Reported measurements

| composition | unit cell, measured |
|---|---|
| Nb0.26Re0.74 (I-43m, α-Mn type (χ phase)) | a = 9.688 Å |
| GeSb2Te4 (stable, layered) | a = 4.24 Å, c = 41.125 Å |
| Cd4GeS6 (monoclinic) | b = 7.093 Å |
| BaBi4Ti4O15 (orthorhombic cell, 298 K) | c = 41.78 Å |
| LiKSO4 (P63) | a = 5.146 Å, c = 8.63 Å |
| NiSe1.30 (powder, monoclinic, distorted NiAs type, 293 K) | a = 6.196 Å, b = 3.634 Å |
| Ag2S (Im-3m, high-temperature bcc, 533 K) | a = 4.889 Å |
| Na2ZrSi6O12(OH)6 (hydroterskite, natural crystal, Zr site partly Ti, Fe, Nb; Na-deficient) | a = 13.956 Å, b = 14.894 Å, c = 7.441 Å |
| Al2O3 (rhombohedral, hexagonal cell) | c = 12.97 Å |
| MnO (NaCl type) | a = 4.45 Å |
| Na2Hg3S4(H2O)2 (orthorhombic) | a = 6.582 Å, b = 10.922 Å, c = 14.379 Å |
| SrB6 (Pm-3m, CaB6 type) | a = 4.195 Å |